[experimental] Mg2GeO4 (Fd-3m, polycrystal, spinel): transverse speed of sound = 4.9 km/s
[experimental] ZnS: transverse speed of sound = 2.83 km/s
[experimental] NaCl (Fm-3m, rock salt, Hill average of measured single-crystal constants, 298 K): transverse speed of sound = 2.611 km/s
[experimental] Mg2SiO4 (Pnma, olivine, Hill average from single-crystal elastic constants, 298 K): transverse speed of sound = 5.034 km/s
[experimental] Mg0.85Fe0.15SiO3 (orthopyroxene, displacement along [001], along [100]): transverse speed of sound = 4.78 km/s
[experimental] CaMg(CO3)2 (R-3, dolomite): transverse speed of sound = 3.96 km/s
[experimental] LiTaO3 (along a): transverse speed of sound = 4.2 km/s
[experimental] Na0.44Ca0.56Al1.56Si2.44O8 (plagioclase, displacement along [001], along [110]): transverse speed of sound = 3.02 km/s
[experimental] Al2O3 (R-3c, corundum): transverse speed of sound = 6.37 km/s
[experimental] C (Fd-3m, diamond, derived from measured stiffness and density, along [100], 298 K): transverse speed of sound = 12.8 km/s
[experimental] Al (commercial purity 1100-O, annealed): transverse speed of sound = 3.1 km/s
[experimental] MgAl5.2O8.8 (Fd-3m, spinel, displacement in (001) plane, along [001]): transverse speed of sound = 6.598 km/s
[experimental] KCl (Fm-3m, rock salt, Hill average from single-crystal elastic constants, 298 K): transverse speed of sound = 2.182 km/s
[experimental] KNiF3 (Pm-3m, perovskite, Hill average of measured single-crystal constants, 298 K): transverse speed of sound = 3.382 km/s
[experimental] Al2SiO5 (andalusite, Voigt average from single-crystal constants): transverse speed of sound = 5.651 km/s
[experimental] KF (Fm-3m, rock salt, Hill average of single-crystal constants, 298 K): transverse speed of sound = 2.609 km/s
[experimental] ZnS (sphalerite, isotropic polycrystalline average): transverse speed of sound = 2.81 km/s
[experimental] TeO2 (paratellurite, along [110]): transverse speed of sound = 0.616 km/s
[experimental] MgAl2O4 (Fd-3m, spinel, Hill average from single-crystal elastic constants, 298 K): transverse speed of sound = 5.471 km/s
[experimental] ZnO (film, textured polycrystalline sputtered film, density 12% below single crystal): transverse speed of sound = 2.6 km/s
[experimental] Zn (isotropic solid, 293 K): transverse speed of sound = 2.41 km/s
[experimental] KMg3AlSi3O10(OH)2 (phlogopite, displacement along [100]; density 2.80 g/cm3, along [010]): transverse speed of sound = 5.2 km/s
[experimental] MgAl2O4 (spinel, isotropic polycrystalline average): transverse speed of sound = 5.65 km/s
[experimental] KAl2(Si3Al)O10(OH)2 (muscovite): transverse speed of sound = 3.33 km/s
[experimental] KMnF3 (Pm-3m, perovskite, Hill average of single-crystal constants, 298 K): transverse speed of sound = 3.014 km/s
[experimental] LiF: transverse speed of sound = 4.31 km/s
[experimental] MgSiO3 (perovskite, VRH aggregate from single-crystal moduli, 298 K): transverse speed of sound = 6.69 km/s
[experimental] Mg1.86Fe0.14SiO4 (olivine, displacement along [010], along [001]): transverse speed of sound = 4.418 km/s
[experimental] CaCO3 (calcite): transverse speed of sound = 3.436 km/s
[experimental] Fe2SiO4 (isotropic average, from elastic constants, 500 K): transverse speed of sound = 3.34 km/s
[experimental] Tm (293 K): transverse speed of sound = 1.809 km/s
[experimental] FeAl2O4 (Fd-3m, spinel, polarised along [1-10], along [110]): transverse speed of sound = 3.123 km/s